formula & method & melting point [K] \\
\hline
CeMg2 & experiment & 1023 \\
FeB (orthorhombic) & experiment & 1863 \\
MgNdB5O10 & experiment & 1346 \\
GaCl2 & experiment & 437 \\
Li2B4O7 & experiment & 1182 \\
KCl (I) & experiment & 1043 \\
Pb (chemical lead) & experiment & 599 \\
ZnNa2P2O7 (congruent) & experiment & 1054 \\
Sr (γ) & experiment & 1043 \\
Pd0.4Ni0.6 & experiment & 1507 \\
Os (hcp) & experiment & 3306 \\
Y(PO3)3 (congruent) & experiment & 1733 \\
Se (trigonal) & experiment & 494 \\
Ta0.8Hf0.2C (approximate) & experiment & 4223 \\
Ne (solid, triple point) & experiment & 24.57 \\
KH2PO4 (I-42d) & experiment & 526 \\